| formula | zone-centre LO phonon [cm⁻¹], measured |
|---|---|
| ZnO (powder, wurtzite, E1, 298 K) | 588 |
| ZnS (P63mc, wurtzite, E1, in the basal plane, 300 K) | 356 |
| ZnO (P63mc, film, wurtzite, A1, as-grown film) | 576 |
| InSb (F-43m, zincblende, 4 K) | 197 |
| InSb (cubic) | 197 |
| Si (Fd-3m, diamond, degenerate with TO) | 520 |
| InP | 344.5 |
| CdS (A1, along c) | 305 |